Experimental results

composition & method & static permittivity \\
\hline
SiO2 (approximate value) & experiment & 4 \\
MgAl2O4 (Fd-3m, ceramic, spinel, at 1 MHz, ceramic of density 3.3 g/cm3, 298 K) & experiment & 8 \\
Ba0.42Sr0.28Nd0.3Mg0.15Ti0.85O3 (ceramic, at 4.30 GHz, sintered at 1550 C) & experiment & 94.7 \\
Ca4Nb2O9 (ceramic, microwave frequency) & experiment & 28 \\
LiNbO3 (film, doped with 3.0 mol% Li2TiO3, epitaxial sol-gel film, at 100 kHz) & experiment & 45 \\
GaSb (zincblende) & experiment & 14.8 \\
SiO2 (amorphous, fused quartz, rough guide value, varies with sample quality) & experiment & 4 \\
BeO (ceramic, at 1 MHz, 99.5% pure, about 95% dense) & experiment & 6.5 \\
BeO (ceramic, 99.5% pure) & experiment & 6.5 \\
Ta2O5 (film, thick film, MOCVD) & experiment & 25 \\
BN (298 K) & experiment & 4.1 \\
CaCO3 (aragonite, at about 100 MHz, along c) & experiment & 6.7 \\
BeO (ceramic, approximate) & experiment & 6.5 \\
SiO2 (amorphous, film, vacuum-deposited) & experiment & 4 \\
AlN (film, c-textured film, near 2 GHz, along c) & experiment & 10.17 \\
KAlSi2O6 (powder, leucite, 60 Hz, 250 mesh powder in liquid) & experiment & 6.78 \\